Measured properties

MgO (isothermal, 298 K) | measured | bulk modulus 160.64 GPa
CeAl2 (Fd-3m, powder, C15 Laves, methanol-ethanol medium, 298 K) | measured | bulk modulus 63 GPa
Cu2O (Cu2O type, adiabatic, Hill average from single-crystal elastic constants) | measured | bulk modulus 111.96 GPa
Ca3Al2Si3O12 (grossular, 300 K) | measured | bulk modulus 167 GPa
Ge (Fd-3m, diamond, 300 K) | measured | bulk modulus 75.2 GPa
HgTe (from measured single-crystal stiffnesses, 290 K) | measured | bulk modulus 43.7 GPa
KBr (298 K) | measured | bulk modulus 15.4 GPa
RhSb3 (Im-3, skutterudite) | measured | bulk modulus 95 GPa
CsCl (from single-crystal elastic constants, 298 K) | measured | bulk modulus 18.1 GPa
NaCl (adiabatic, 294 K) | measured | bulk modulus 25.35 GPa
Fe0.8Mn0.1Cd0.05In0.03PSe3 (R-3, low-pressure phase) | measured | bulk modulus 55 GPa
Mo (298 K) | measured | bulk modulus 259.77 GPa